Laboratory data

When GaN (approximate) is measured, the static permittivity is 9.5.

Researchers measured SiC (298 K) and found that its static permittivity is 9.7.

When SiO2 (quartz, surface-wave substrate) is measured, the static permittivity is 4.5.

When BaCO3 is measured, the static permittivity is 7.5.

When CaCO3 (R-3c, calcite, along c, 298 K) is measured, the static permittivity is 8.

Researchers measured SrTiO3 (film, perovskite, 53 nm thick film) and found that its static permittivity is 230.

When KH2AsO4 (constant stress, in the basal plane) is measured, the static permittivity is 54.

Researchers measured Bi12SiO20 (sillenite) and found that its static permittivity is 56.

When TiO2 (Pbca, brookite, natural crystal) is measured, the static permittivity is 78.

When NaF (298 K) is measured, the static permittivity is 5.1.

When (NH4)2SO4 (along a, 298 K) is measured, the static permittivity is 10.

Researchers measured Pb0.45Ca0.55Fe0.45Nb0.45Sn0.1O3 (ceramic, perovskite, at microwave frequencies) and found that its static permittivity is 85.